Reported measurements

| compound | refractive index, experimental |
|---|---|
| SiO (film, average over film preparations) | 1.9 |
| Fe2Al5 (at 500 nm) | 2 |
| Al2O3 (at 589 nm, γ) | 1.7 |
| Ir (at 2480 nm) | 3 |
| SnO2 (P42/mnm, cassiterite, red light, in the basal plane) | 2 |
| Zn2(AsO4)OH (at 589 nm, adamite, natural, Laurium, middle principal value) | 1.7 |
| ZnO (P63mc, at 550 nm, zincite, mean index) | 2 |
| CaMgSi2O6 (at 589 nm, diopside, least principal value) | 1.7 |
| Zn3AgInS5 (at 1064 nm, hexagonal, in the basal plane) | 2.3 |
| CaSO4 (at 589 nm, anhydrite) | 1.6 |
| Ca2B(OH)4(AsO4) (I-4, at 589 nm, cahnite, along c) | 1.7 |
| SrTiO3 (at 589 nm, perovskite) | 2.4 |
| BaAl2Si2O8 (C2/c, at 589 nm, celsian, least principal value) | 1.6 |
| H2O (at 486.1 nm, ice, along c, 273 K) | 1.3 |
| GaN (at 1240 nm, hexagonal, at photon energy 1 eV) | 2.3 |
| Cs3Cu2Sr(CNS)7 (at 589 nm, along c) | 1.7 |